Measured properties

By experiment, one obtains for MnO (298 K) a heat capacity of 10.54 cal/(mol K).
By experiment, one obtains for B4C (298 K) a heat capacity of 12.62 cal/(mol K).
Measurements on CaMgSiO4 (monticellite, 298 K) yield a heat capacity of 29.45 cal/(mol K).
Measurements on Li2SiO3 (298 K) yield a heat capacity of 23.68 cal/(mol K).
Measurements on Eu2O3 (monoclinic, 298 K) yield a heat capacity of 29.2 cal/(mol K).
Measurements on UN (Fm-3m, NaCl type, from fitted enthalpy equation, 298 K) yield a heat capacity of 11.31 cal/(mol K).
By experiment, one obtains for Al2O3(H2O)3 (gibbsite, 298 K) a heat capacity of 44.49 cal/(mol K).
Measurements on Pu (298.15 K) yield a heat capacity of 7.85 cal/(mol K).
Measurements on NiCO3 (298 K) yield a heat capacity of 21.454 cal/(mol K).
Measurements on NaBr (298 K) yield a heat capacity of 12.29 cal/(mol K).
Measurements on W (bcc) yield a heat capacity of 5.84 cal/(mol K).
By experiment, one obtains for Li2O (Fm-3m, fluorite, 298 K) a heat capacity of 12.927 cal/(mol K).
Measurements on Sb (trigonal, 298 K) yield a heat capacity of 6.03 cal/(mol K).
By experiment, one obtains for SiO2 (tridymite (low-temperature form), 298 K) a heat capacity of 10.66 cal/(mol K).
Measurements on VO2 (298 K) yield a heat capacity of 14.2 cal/(mol K).
Measurements on CaWO4 (constant value given for the temperature range, 292 to 322 K) yield a heat capacity of 27.9 cal/(mol K).
Measurements on LiI(H2O)2 (277 to 345 K) yield a heat capacity of 32.9 cal/(mol K).
Measurements on P4S7 (298 K) yield a heat capacity of 57.919 cal/(mol K).
Measurements on Th (Fm-3m, fcc) yield a heat capacity of 6.53 cal/(mol K).
By experiment, one obtains for Li (298 K) a heat capacity of 6.1 cal/(mol K).
Measurements on Sm2O3 (cubic, 298 K) yield a heat capacity of 26.86 cal/(mol K).
By experiment, one obtains for SrBr2(H2O)6 (276 to 327 K) a heat capacity of 82.1 cal/(mol K).
By experiment, one obtains for EuS (293 K) a heat capacity of 11.352 cal/(mol K).
Measurements on CdSiO3 (298 K) yield a heat capacity of 21.229 cal/(mol K).
Measurements on Rb (bcc) yield a heat capacity of 7.36 cal/(mol K).
Measurements on MnTe (polycrystal, near the magnetic heat capacity maximum, 304.5 K) yield a heat capacity of 18.38 cal/(mol K).
Measurements on Ta (bcc) yield a heat capacity of 6.08 cal/(mol K).
By experiment, one obtains for AlCl3(NH3)6 (298 K) a heat capacity of 94 cal/(mol K).
By experiment, one obtains for Y2O3 (mean over the temperature range, 273 to 373 K) a heat capacity of 23.2 cal/(mol K).
Measurements on K (300 K) yield a heat capacity of 7.071 cal/(mol K).
By experiment, one obtains for Na5P3O10 (form II, 298 K) a heat capacity of 77.72 cal/(mol K).
By experiment, one obtains for MgB2 (293 K) a heat capacity of 11.59 cal/(mol K).